Values from experiment

composition & method & refractive index \\
\hline
Na56Si42Al38O169(H2O)24 (at 589 nm, in the basal plane) & experiment & 1.498 \\
SiC (α) & experiment & 2.63 \\
Na4CaAl12(PO4)8(OH)18(H2O)6 (at 589 nm, wardite, natural crystal, Montebras, in the basal plane) & experiment & 1.586 \\
B2O3 (amorphous) & experiment & 1.467 \\
Ca2Mg(B(OH)4)2(CO3)2(H2O)4 (P21/c, at 589 nm, carboborite, least principal value) & experiment & 1.507 \\
Na3AlF6 (film) & experiment & 1.35 \\
As2S3 (P21/c, at 671 nm, orpiment, middle principal value) & experiment & 2.81 \\
NaBr (long-wavelength limit, n infinity) & experiment & 1.613 \\